Measured properties

Experiment gives NH4Cl (solid, 298 K) a formation enthalpy of -314.4 kJ/mol. Experiment gives Ta2O5 (298 K) a formation enthalpy of -2047 kJ/mol. Experiment gives CaSO4(H2O)0.5 (β-hemihydrate, 298.15 K) a formation enthalpy of -1574.5 kJ/mol. Experiment gives CdSe (α, second law evaluation, 298.15 K) a formation enthalpy of -143.8 kJ/mol.